Reported measurements

La by measurement -> thermal conductivity 13.83 W/(m K)